Laboratory data

By experiment, one obtains for Fe3O4 (magnetite, relative to α-Fe, tetrahedral A site, magnetite in rust formed in chloride solution, for Fe) an isomer shift of 0.27 mm/s.

By experiment, one obtains for Si (interstitial Fe impurity, against alpha-Fe, for Fe, 298 K) an isomer shift of 0.8 mm/s.

By experiment, one obtains for Nd1.107Fe4B4 (relative to α-Fe, for Fe, 300 K) an isomer shift of 0.026 mm/s.

Measurements on KIO4 (127I, relative to I-, for I) yield an isomer shift of 0.54 mm/s.

Measurements on Ca0.2Fe1.4Mg1.2Si3.5Al0.3O10(OH)2 (smectite, against Fe metal; octahedral Fe3+, 55% of area, for Fe, 298 K) yield an isomer shift of 0.35 mm/s.

Measurements on Y3Fe5O12 (garnet, against 310 stainless steel; tetrahedral site, for Fe, 298 K) yield an isomer shift of 0.26 mm/s.

Measurements on GeSe2 (amorphous, site B (I bonded to Se), dilute 129I probe from Te parent, relative to Na129I, for I) yield an isomer shift of 1.28 mm/s.

Measurements on Fe0.93O (wüstite, relative to alpha-Fe; component with 0.78 mm/s splitting, for Fe, 298 K) yield an isomer shift of 0.86 mm/s.